Experimental results

compound, source, exciton binding energy [eV]
"Kr (solid, ground-state Frenkel exciton, gap minus absorption line)", measured, 1.5
"ZnP2 (black modification (type 2), Rydberg constant of C exciton series, E parallel to c, 2 K)", measured, 0.048
"AgBr (indirect exciton, 4.2 K)", measured, 0.022
"CdS (P63mc, wurtzite, A exciton, from n=1 to n=2 separation, hydrogenic, 4.2 K)", measured, 0.028